Measured properties

- LiF (average of several sources, depends on thickness and test geometry, 298 K): breakdown field (experimental) 3.1 MV/cm
- SiO2 (amorphous, film, CVD from SiCl2H2 and N2O at 900 C, contains Cl): breakdown field (experimental) 10 MV/cm
- BeO (ceramic, 1.5 mm thick, 97% dense): breakdown field (experimental) 0.5 MV/cm
- NaCl (dc, 0.002 cm thick, along [111], 298 K): breakdown field (experimental) 2.2 MV/cm
- BeO (ceramic, 99.5% BeO, 60 Hz ac, disk 1/4 inch thick): breakdown field (experimental) 0.087 MV/cm
- Si (approximate value, 298 K): breakdown field (experimental) 0.3 MV/cm
- SiN1.21 (film, 7 nm in situ MOCVD film on AlN/GaN, approximate): breakdown field (experimental) 5.7 MV/cm
- SiC (4H): breakdown field (experimental) 2 MV/cm
- RbI (optical-frequency field of CO2 laser, not d.c.): breakdown field (experimental) 0.63 MV/cm
- Al2O3 (ceramic, 99.9% purity): breakdown field (experimental) 0.158 MV/cm
- BaTa2O6 (film, sputtered, self-healing breakdown): breakdown field (experimental) 3.5 MV/cm
- TiO2 (P42/mnm, rutile): breakdown field (experimental) 0.06 MV/cm